Measured properties

Experiment gives NH4I(NH3)3 (congruent, ammoniate in salt-ammonia system) a melting point of -8 °C.
Experiment gives Fe4Zn9 (Γ (gamma), body-centered cubic, incongruent, peritectic temperature) a melting point of 782 °C.
Experiments find that FeO (NaCl type) has a melting point of 1420 °C.
Experiment gives CsReO4 a melting point of 616 °C.
Experiment gives RbCuTeS3 (incongruent) a melting point of 343 °C.
Experiment gives Eu a melting point of 830 °C.
Experiments find that Pd2Al3 (incongruent) has a melting point of 940 °C.
Experiments find that NiAl2O4 (Fd-3m, spinel) has a melting point of 2020 °C.
Experiments find that AlTlGeS4 (orthorhombic) has a melting point of 775 °C.
Experiments find that TlB(CN)4 (tetragonal) has a melting point of 370 °C.
Experiment gives La(BrO3)3(H2O)9 a melting point of 37.5 °C.
Experiment gives S (S_I) a melting point of 112.8 °C.
Experiment gives NH4NH2SO3 a melting point of 125 °C.
Experiment gives Y2O3 a melting point of 2403 °C.
Experiments find that PtF5 has a melting point of 80 °C.
Experiments find that Li3VO4 has a melting point of 1230 °C.
Experiment gives Na4Th(WO4)4 (incongruent, peritectic decomposition) a melting point of 885 °C.
Experiment gives Ba2ZnS3 (orthorhombic) a melting point of 997 °C.
Experiments find that ICl (alpha) has a melting point of 27.38 °C.
Experiment gives MgCl2 a melting point of 707 °C.
Experiment gives BaSi a melting point of 840 °C.
Experiment gives MnO3F a melting point of -78 °C.
Experiment gives VC (cubic, listed as melting or decomposition) a melting point of 2730 °C.
Experiment gives Cs3V2Cl9 a melting point of 700 °C.